According to lab measurements, SiO2 (α-quartz) has a piezoelectric coefficient d11 of 2.27 pC/N.

In the laboratory, La3Nb0.5Ga5.3Al0.2O14 (langasite type, 298 K) shows a piezoelectric coefficient d11 of 6.9 pC/N.

In the laboratory, AlPO4 (sign given as ±) shows a piezoelectric coefficient d11 of 3.3 pC/N.

According to lab measurements, SiO2 (α-quartz, sign depends on axis convention) has a piezoelectric coefficient d11 of -2.3 pC/N.

In the laboratory, SiO2 (quartz, at ultrasonic frequency, 298 K) shows a piezoelectric coefficient d11 of 2.31 pC/N.

In the laboratory, SiO2 (quartz, longitudinal; sign depends on axis convention) shows a piezoelectric coefficient d11 of 2.3 pC/N.

According to lab measurements, SiO2 (quartz, approximate) has a piezoelectric coefficient d11 of 2.3 pC/N.

According to lab measurements, BaMgF4 (isothermal, 293 K) has a piezoelectric coefficient d11 of 8.1 pC/N.